## B12H16
Measured results
melting point: 65 °C

## Cu2CoSiS4
Measured results
melting point: 1071 °C

## NaAlSiO4 (carnegieite, probably congruent)
Measured results
melting point: 1526 °C

## Ba8Ga16Ge30 (type I clathrate)
Measured results
melting point: 960 °C

## Cu4Te3 (rickardite, incongruent)
Measured results
melting point: 630 °C

## TiC
Measured results
melting point: 3200 °C

## Na2S2O7
Measured results
melting point: 400.9 °C

## Ag2FeGeTe4 (congruent)
Measured results
melting point: 717 °C

## LiVO3
Measured results
melting point: 616 °C

## P (yellow (white) phosphorus)
Measured results
melting point: 44.2 °C

## PmCl3
Measured results
melting point: 655 °C

## KCu(CN)2
Measured results
melting point: 327 °C

## CdIn6I20
Measured results
melting point: 420 °C

## CrB
Measured results
melting point: 2000 °C

## Pt7Si3 (incongruent)
Measured results
melting point: 986 °C

## Np
Measured results
melting point: 640 °C

## NH4NO3 (solid, high-temperature modification)
Measured results
melting point: 169.5 °C

## CrCl3 (D0_4, trigonal, in sealed quartz tube)
Measured results
melting point: 1150 °C

## Al2O3 (polycrystal, continuous fiber, >99 wt% Al2O3)
Measured results
melting point: 2045 °C

## Se (steel gray)
Measured results
melting point: 217.4 °C

## ThO2
Measured results
melting point: 3300 °C

## LaB4 (tetragonal)
Measured results
melting point: 1800 °C

## NaF (villiaumite)
Measured results
melting point: 992 °C

## Lu2O3
Measured results
melting point: 2410 °C

## Ca4Al2Fe2O10 (brownmillerite)
Measured results
melting point: 1415 °C

## NaAlSi2O6 (jadeite)
Measured results
melting point: 1000 °C

## K2ZrF6 (incongruent)
Measured results
melting point: 585 °C

## HOSeF5
Measured results
melting point: 38 °C

## K2V3F11 (incongruent)
Measured results
melting point: 860 °C

## Ni(NO3)2(H2O)6 (monoclinic)
Measured results
melting point: 56.7 °C

## PSF3
Measured results
melting point: -148.8 °C

## Mn
Measured results
melting point: 1248 °C